Experimental results

composition	unit cell (lab-measured)
Ru (cph)	a = 2.71 Å
HPF6(H2O)6 (Im-3m, clathrate structure VII, approximate value)	a = 7.7 Å